Al2O3 (corundum, load 0.98 N, indenter axis parallel to crystal axis) | experimental | microindentation hardness 19.026 GPa
CrB2 | experimental | microindentation hardness 22 GPa
CdGeP2 (I-42d, chalcopyrite) | experimental | microindentation hardness 5.65 GPa
MoSi2 (annealed, load 0.5 N) | experimental | microindentation hardness 7.35 GPa
MoSi2 (film, tetragonal, 50 g load, diffusion coating) | experimental | microindentation hardness 15.65 GPa
OsB1.2 (298 K) | experimental | microindentation hardness 16.1 GPa
SiC (ceramic, β) | experimental | microindentation hardness 29.4 GPa
TiC0.96 (Fm-3m, NaCl type, high-carbon end of homogeneity range) | experimental | microindentation hardness 31.7 GPa